Laboratory data

composition & method & work of adhesion [J/m²] \\
\hline
C (graphite, liquid metal, not carbon-saturated, with Ni, 1773 K) & experiment & 2.985 \\
TiC (ceramic, liquid metal, from contact angle and surface tension, with Mg, 1073 K) & experiment & 0.435 \\